Measured properties

Experiment gives UHg2 (hexagonal) a unit cell of a = 4.986 Å, c = 3.225 Å.

Experiments find that TiCl3 (γ) has a unit cell of a = 6.13 Å, c = 17.4 Å.

Experiments find that Mg24Y5 (I-43m, A12) has a unit cell of a = 11.3 Å.

Experiments find that Pb6Ca2Na2(PO4)6 (P63/m, apatite) has a unit cell of a = 9.66 Å, c = 7.082 Å.

Experiments find that Ag3AuS2 (h, cubic, 463 K) has a unit cell of a = 4.94 Å.

Experiment gives Cr(NH3)6HgCl5 (Fd-3c) a unit cell of a = 22.653 Å.

Experiments find that Rb0.50Cs0.50NO3 (hexagonal lattice, 298 K) has a unit cell of a = 10.71 Å, c = 7.602 Å.

Experiment gives Ta2C (β, hexagonal) a unit cell of a = 3.106 Å.

Experiment gives Bi25FeO40 (I23) a unit cell of a = 10.179 Å.

Experiments find that PdNa2P2O7 has a unit cell of a = 14.693 Å, b = 5.855 Å, c = 7.922 Å.

Experiments find that Ag0.03Cd0.97 (hP2) has a unit cell of a = 2.987 Å, c = 5.53 Å.

Experiment gives La2O2S (hexagonal) a unit cell of c = 6.941 Å.

Experiment gives Zn a unit cell of a = 2.66 Å, c = 4.93 Å.

Experiment gives Th0.0378U0.9622Be13 a unit cell of a = 10.261 Å.

Experiment gives Te (A8, 298 K) a unit cell of a = 4.456 Å, c = 5.927 Å.

Experiment gives Li2Ca2Si2O7 (powder, hexagonal) a unit cell of a = 5.1 Å, c = 41.3 Å.

Experiments find that FeO(OH) (lepidocrocite (γ), Amam setting) has a unit cell of a = 3.88 Å, b = 12.54 Å, c = 3.07 Å.

Experiments find that La5Sb3 (P63/mcm, D8_8) has a unit cell of a = 9.42 Å, c = 6.62 Å.

Experiment gives PbBi4Se0.35Te6.65 (trigonal, quenched from 500 C) a unit cell of a = 4.392 Å, c = 23.89 Å.

Experiments find that ScVO3 (Ia-3) has a unit cell of a = 9.602 Å.

Experiment gives Mn (γ (A6), metastable below 250 C) a unit cell of a = 3.77 Å, c = 3.53 Å.

Experiment gives OsO4 (monoclinic) a unit cell of a = 7.69 Å, b = 4.52 Å, c = 4.75 Å.

Experiment gives Ca3Co3.9In0.1O9 (ceramic, misfit-layered, b1 of two misfit sublattices, nominal composition) a unit cell of b = 4.563 Å.

Experiments find that Zn3As2 (tP40) has a unit cell of a = 8.34 Å.

Experiment gives CoSi (P213, FeSi type (B20)) a unit cell of a = 4.443 Å.

Experiments find that Ni49.4Mn26.2Ga20.7Cu3.7 (polycrystal, 7M martensite, monoclinic, microwire after ordering heat treatment, composition as before treatment, 298 K) has a unit cell of a = 4.25 Å, b = 5.52 Å, c = 42.1 Å.

Experiments find that Sr(Co0.5Re0.5)O3 (perovskite type, tetragonal) has a unit cell of a = 7.88 Å, c = 7.98 Å.

Experiments find that Mg(BH4)2 (P3112, ζ) has a unit cell of a = 10.424 Å, c = 10.729 Å.

Experiments find that KO2 (I4/mmm, α) has a unit cell of a = 4.034 Å, c = 6.699 Å.

Experiments find that CsF (Fm-3m, rock-salt) has a unit cell of a = 6.03 Å.

Experiment gives NdAuGa3 (I4/mmm, Al4Ba type) a unit cell of a = 4.289 Å, c = 10.726 Å.

Experiment gives Cr3Ru (Pm-3n, A15, annealed) a unit cell of a = 4.683 Å.